In the laboratory, Ag (calculated from sound speed, elastic) shows a Debye temperature of 216 K.
In the laboratory, B (Debye fit where heat capacity is half the Dulong-Petit value, calorimetric) shows a Debye temperature of 1250 K.